Reported measurements

Measurements on SnF2 (orthorhombic, relative to SnO2, for Sn) yield an isomer shift of 3.3 mm/s.
Measurements on ZnFeF5(H2O)2 (Fe3+ site, relative to metallic iron at RT, for Fe, 297 K) yield an isomer shift of 0.432 mm/s.
Measurements on SnS (relative to alpha-Sn, for Sn) yield an isomer shift of 1.25 mm/s.
By experiment, one obtains for SnCl2 (relative to CaSnO3 at room temperature, for Sn, 77 K) an isomer shift of 4.15 mm/s.